Reported measurements

Researchers measured AlP (zincblende, 300 K) and found that its Knoop hardness is 500 kgf/mm².